composition	unit cell (measured)
Co(NH3)6SeO4Br (J1_1 type)	a = 10.65 Å
W2C0.84 (P-31m, powder, ε-Fe2N type)	a = 5.181 Å, c = 4.722 Å
LiB5H2O9 (P21/a setting, 293 K)	a = 13.576 Å, b = 9.077 Å, c = 5.543 Å
Ti6Ge5 (Nb6Sn5 type)	a = 16.915 Å, b = 7.954 Å, c = 5.233 Å
Pt3Ga (Pm-3m, L1_2)	a = 3.893 Å
CaTe (Fm-3m, rock salt)	a = 6.358 Å
CrInMnS4 (Fd-3m, powder, spinel)	a = 10.43 Å
Ni45Co5Mn40Sn10 (Fm-3m, L2_1 austenite)	a = 5.986 Å
Sm3Co3Ga (W3CoB3 type)	a = 4.183 Å, b = 10.19 Å, c = 13.19 Å
KH2PO4 (orthorhombic, ferroelectric phase, below about 120 K)	a = 10.53 Å, b = 10.44 Å, c = 6.9 Å
H2O (hexagonal ice, at unspecified low temperature)	a = 4.53 Å
CoAs2 (deformed marcasite, 299 K)	a = 5.049 Å, b = 5.872 Å, c = 3.127 Å
ScCo4B	a = 4.902 Å, c = 6.961 Å
HfVSi (P4/nmm, PbFCl type)	a = 3.662 Å, c = 7.135 Å
Ti3InC (Pm-3m, perovskite, carbon content approximate)	a = 4.207 Å
KUO3 (Pm-3m, perovskite)	a = 4.29 Å
TmLaS3 (CeTmS3 type, monoclinic, angle is gamma)	a = 11.11 Å, b = 21.59 Å, c = 3.99 Å
Mn1.08Bi (P63/mmc, quenched high-temperature phase, hexagonal cell)	a = 4.34 Å, c = 5.97 Å
IrBiSe (pyrite-type derivative, ordered, 298 K)	a = 6.29 Å
Cd(NH4)2(SO4)2(H2O)6	a = 9.433 Å, b = 12.823 Å, c = 6.286 Å
SrLaAlO4 (film, 80 nm strained film on SrTiO3)	c = 12.76 Å
RbOH(H2O)	a = 4.12 Å, b = 11.244 Å, c = 6.08 Å
Mg24Ho5 (I-43m, αMn type)	a = 11.233 Å
SrLu2Se4 (CaFe2O4 type)	b = 14.67 Å, c = 4.06 Å